Researchers measured Pb2Sr2TbCu3O8 (powder, for Tb) and found that its ordered moment is 9.1 μB. Researchers measured Mn2Sb0.7As0.3 (powder, Mn(I) site, antiferromagnetic state, for Mn, 298 K) and found that its ordered moment is 2.3 μB.